## Pr3Co11B4 (P6/mmm)
Experimental results
magnetic order: ferromagnetic

## FeTe (bicollinear commensurate order)
Experimental results
magnetic order: antiferromagnetic

## Nd0.25La0.25Ca0.5MnO3 (metallic, reentrant transition near 150 K)
Experimental results
magnetic order: ferromagnetic

## CePt2
Experimental results
magnetic order: antiferromagnetic

## CrBr3 (2D thin layers)
Experimental results
magnetic order: ferromagnetic

## Mn3Sn (P63/mmc, hexagonal DO19, triangular, weak net moment)
Experimental results
magnetic order: antiferromagnetic

## Lu2V2O7 (Fd-3m, pyrochlore, nominal, oxygen content 7-x)
Experimental results
magnetic order: ferromagnetic

## Ba3Cu2O4Cl2 (Pmma)
Experimental results
magnetic order: antiferromagnetic

## Tb3Fe5O12 (garnet, noncollinear Tb moments at low temperature)
Experimental results
magnetic order: ferrimagnetic

## La2CuO3.97 (Cmce, powder, orthorhombic (Cmca))
Experimental results
magnetic order: antiferromagnetic

## Fe2O3 (maghemite (γ, inverse spinel))
Experimental results
magnetic order: ferrimagnetic

## MnSe (face-centered cubic)
Experimental results
magnetic order: antiferromagnetic

## EuSe (metamagnetic, ferromagnetic in small applied field)
Experimental results
magnetic order: antiferromagnetic

## HoRh4B4 (P42/nmc, CeCo4B4 type)
Experimental results
magnetic order: ferromagnetic

## Sm1.2Lu1.8Fe5O12 (Ia-3d, film, garnet)
Experimental results
magnetic order: ferrimagnetic

## Fe0.36Pt0.64 (polycrystal)
Experimental results
magnetic order: ferromagnetic

## NaMnF3 (G-type)
Experimental results
magnetic order: antiferromagnetic

## LaRh6B4 (weak itinerant ferromagnet)
Experimental results
magnetic order: ferromagnetic

## DyRhSn
Experimental results
magnetic order: antiferromagnetic

## ErAs (Fm-3m, NaCl type)
Experimental results
magnetic order: antiferromagnetic

## FeMnAs (P4/nmm, tetragonal)
Experimental results
magnetic order: antiferromagnetic

## Ba2Fe30O46 (X-type hexaferrite)
Experimental results
magnetic order: ferrimagnetic

## CdCr2O4 (spinel, incommensurate helical, tetragonally distorted below TN)
Experimental results
magnetic order: antiferromagnetic

## NiZrF6(H2O)6 (trigonal, NiSnCl6(H2O)6 type)
Experimental results
magnetic order: ferromagnetic